When Ag0.397Pd0.603 (100 K) is measured, the resistivity is 40.8 μΩ cm.